Experimental results

Ba7Ga4As9 (orthorhombic) | lab-measured | unit cell a = 10.184 Å, b = 16.987 Å, c = 6.801 Å
Na4P4O8S4(H2O)6 (triclinic cell) | lab-measured | unit cell a = 8.815 Å, b = 9.313 Å, c = 14.259 Å
RhNiMnSn (Fm-3m, L2_1 Heusler) | lab-measured | unit cell a = 6.149 Å
V2O5 | lab-measured | unit cell a = 11.48 Å, b = 4.36 Å, c = 3.55 Å
LiMnPO4 (lithiophyllite) | lab-measured | unit cell a = 4.744 Å, b = 10.46 Å, c = 6.1 Å
Cs2RbGaF6 (Fm-3m, cubic Fm-3m) | lab-measured | unit cell a = 9.129 Å
GaAs0.6P0.4 | lab-measured | unit cell a = 5.57 Å
TiO2 (brookite) | lab-measured | unit cell a = 5.135 Å, b = 5.436 Å, c = 9.166 Å
MnS (P63mc, B4) | lab-measured | unit cell a = 3.988 Å, c = 6.433 Å
Gd2Fe17 (R-3m, Th2Zn17 type) | lab-measured | unit cell a = 8.51 Å, c = 12.43 Å
CrTe (P63/mmc, B8_1) | lab-measured | unit cell a = 4.005 Å, c = 6.242 Å
Nd2Al0.5Si2.5O3.5N3.5 (tetragonal M' phase) | lab-measured | unit cell a = 7.746 Å
CuInSe2 (I-42d, chalcopyrite) | lab-measured | unit cell a = 5.782 Å, c = 11.564 Å
FeS (P-62c, troilite) | lab-measured | unit cell a = 5.955 Å, c = 11.732 Å
HfGa2 (I41/amd, HfGa2 type) | lab-measured | unit cell a = 4.046 Å, c = 25.446 Å
NiFeCrO4 (Fd-3m, cubic spinel, 298 K) | lab-measured | unit cell a = 8.301 Å